Experimental results

PbO (β, orthorhombic) | measured | formation enthalpy -217 kJ/mol
PaCl4 (298 K) | measured | formation enthalpy -1040 kJ/mol
PbCrO4 (298.15 K) | measured | formation enthalpy -931 kJ/mol
Zr(HPO4)2(H2O)2 (298 K) | measured | formation enthalpy -3740 kJ/mol